Laboratory data

Ag5Bi48O59Cl31 (P-62m, subcell; true cell has doubled c) | experimental | unit cell a = 20.09 Å, c = 3.86 Å
Zn0.78Cd0.22Se0.95Te0.05 (film, epitaxial layer, 298 K) | experimental | unit cell a = 5.76 Å
TlNd3C (Pm-3m, cubic antiperovskite) | experimental | unit cell a = 5.04 Å
PtSb (P63/mmc, NiAs type) | experimental | unit cell a = 4.14 Å
Li8Pb3 (monoclinic) | experimental | unit cell a = 8.24 Å, b = 4.76 Å, c = 11.03 Å
DyCl3 (AlCl3 type, 298 K) | experimental | unit cell a = 6.91 Å, b = 11.97 Å, c = 6.4 Å
MnO (Fm-3m, NaCl type (B1), 299 K) | experimental | unit cell a = 4.44 Å
RuP (MnP type (B31), Pbnm setting) | experimental | unit cell a = 6.12 Å, b = 5.52 Å, c = 3.17 Å
SiC (27R, hexagonal axes) | experimental | unit cell a = 3.08 Å, c = 68 Å
Hg3Pb16Sb18S46 (marrucciite, monoclinic) | experimental | unit cell b = 4.11 Å
Ba8Ga16Ge30 (clathrate) | experimental | unit cell a = 10.78 Å
CdSb2O6 (P-31m, PbSb2O6 type) | experimental | unit cell a = 5.24 Å, c = 4.8 Å